Experimental results

composition	unit cell (lab-measured)
Ca(UO2)2(PO4)2(H2O)6 (P4/nmm, meta-autunite)	a = 6.96 Å, c = 8.4 Å
LaMn0.9Zn0.1O3 (polycrystal, orthorhombic Pbnm)	a = 5.546 Å, b = 5.506 Å, c = 7.8 Å
BaUO3.3 (powder, perovskite, pseudocubic cell, true symmetry orthorhombic)	a = 4.4 Å
Nb4Fe2N (Fd-3m, eta (filled Ti2Ni type))	a = 11.33 Å